Laboratory data

Ti3SiC2 (approximate) | experimental | shear modulus 133 GPa
Cu (sqrt(C44(C11-C12)/2) from single-crystal constants, 300 K) | experimental | shear modulus 42 GPa